Measured properties

Measurements on ZrB2 (theoretical density) yield a density of 6.1 g/cm³.